Laboratory data

NbBr5 (3d5/2, for Nb) by measurement -> core-level binding energy 207.3 eV
Sm2SrAl2O7 (powder, 1s, Al-O component, for O) by measurement -> core-level binding energy 528.19 eV
Nb2O5 (1s, referenced to C 1s at 285.0 eV, for O) by measurement -> core-level binding energy 530.8 eV
Eu (3p3/2, for Eu) by measurement -> core-level binding energy 1481 eV
TiO2 (2p3/2, bulk component, for Ti) by measurement -> core-level binding energy 458.41 eV
Ru (3p1/2, for Ru) by measurement -> core-level binding energy 483.5 eV
CuO (O 1s, lattice oxygen, for O) by measurement -> core-level binding energy 529.7 eV
C3N4 (powder, graphitic, 1s, bridging nitrogen N-(C)3, contamination C 1s at 284.8 eV, for N) by measurement -> core-level binding energy 401.2 eV